Values from experiment

compound, source, static permittivity
"BaTiO3 (ceramic, piezoelectric ceramic, constant stress)", lab-measured, 1700
"La0.44Sr0.33TiO3 (ceramic, at 3 GHz)", lab-measured, 80
"Li3AlB2O6 (ceramic, at 17.4 GHz, sintered at 775 C)", lab-measured, 5.4
"Al2O3 (R-3c, ceramic, α, at 1 kHz, 99.9% pure, grain size 15-45 um, 298 K)", lab-measured, 10.1
"Ba4.2(Sm0.9Nd0.1)9.2Ti18O54 (ceramic, at 3.5 GHz)", lab-measured, 83
"Sr3CaTa2O9 (ceramic, perovskite, microwave, 7 GHz)", lab-measured, 22
"Sm0.78Y0.22TiNbO6 (ceramic, microwave frequency)", lab-measured, 27.9
"SiO2 (amorphous, film)", lab-measured, 3.7